compound & method & unit cell \\
\hline
ZrB12 (Fm-3m, D2f) & experiment & a = 7.41 Å \\
LiF (cF8) & experiment & a = 4.03 Å \\
Mn2Hg5 (P4/mbm) & experiment & a = 9.76 Å, c = 3 Å \\
NbAl3 (tetragonal) & experiment & c = 8.6 Å \\
Lu2Mg3(SiO4)3 (Ia-3d, garnet) & experiment & a = 11.99 Å \\
Sb2Se3 (antimonselite) & experiment & a = 11.59 Å, b = 11.75 Å \\
La0.7Ca0.3MnO3 (film, orthorhombic, LaMnO3 type, as-deposited 2.0 um oriented film on LaAlO3) & experiment & c = 7.78 Å \\
PuF3 (tysonite, cell with 2 formula units) & experiment & a = 4.09 Å, c = 7.24 Å \\
Fe3O4 (cubic cell) & experiment & a = 8.37 Å \\
NdSbTe3 (R-3m, Bi2Te2S type) & experiment & a = 4.32 Å, c = 29.4 Å \\
Nd0.6Sr0.4CoO3 (powder, orthorhombic GdFeO3-type perovskite, oxygen content 3-delta) & experiment & a = 5.36 Å, b = 5.41 Å, c = 7.59 Å \\
Sr3Co2O6 (R-3c, K4CdCl6 type) & experiment & a = 9.61 Å, c = 10.7 Å \\
CsSnI3 (film, black orthorhombic perovskite) & experiment & a = 8.71 Å, b = 8.62 Å, c = 12.39 Å \\
Ag3.2Hg2.4SiSe6 (cubic δ-phase) & experiment & a = 10.71 Å \\
ErCo4B4 (P42/nmc, 298 K) & experiment & a = 5.02 Å, c = 6.99 Å \\
TlAsS2 (lorandite) & experiment & a = 12.28 Å, b = 11.3 Å, c = 6.1 Å \\
Hg (R-3m, A10, 177 K) & experiment & a = 3.48 Å, c = 6.74 Å \\
GdRuSi (P4/nmm, powder, CeFeSi type, 298 K) & experiment & a = 4.19 Å, c = 6.6 Å \\
Al2Sr (orthorhombic) & experiment & a = 7.92 Å, b = 4.84 Å, c = 7.99 Å \\
Cu3AsSe4 (F-43m, disordered zincblende) & experiment & a = 5.5 Å \\
NaCu2(SO4)2OH(H2O) (natrochalcite, I2/m cell setting) & experiment & a = 8.33 Å, b = 6.16 Å, c = 7.44 Å \\
PbBi2Nb2O9 & experiment & a = 5.49 Å, b = 5.5 Å, c = 25.53 Å \\
Zr5Al3 (I4/mcm, W5Si3 type) & experiment & a = 11.05 Å, c = 5.4 Å \\
SrMgF4 (powder) & experiment & a = 3.92 Å, b = 14.45 Å, c = 5.64 Å \\
Y2Co14B (P42/mnm, tetragonal, 298 K) & experiment & a = 8.58 Å \\
NiAl (Pm-3m, B2) & experiment & a = 2.89 Å \\
ZnSb (Be) & experiment & a = 6.22 Å, b = 7.74 Å, c = 8.12 Å \\
In2Pb4Bi4S13 (orthorhombic) & experiment & a = 21.34 Å, b = 4 Å, c = 26.49 Å \\
KNaPt(CN)4(H2O)3 & experiment & a = 12.96 Å, b = 13.77 Å, c = 6.52 Å \\
LiCsPO3F (orthorhombic) & experiment & a = 5.59 Å, b = 5.17 Å, c = 15.13 Å \\
LiIO3 (P6322, hexagonal (E2_3)) & experiment & a = 5.47 Å, c = 5.16 Å \\
Rb2GeSe4 & experiment & a = 7.39 Å, b = 3.7 Å, c = 8.62 Å \\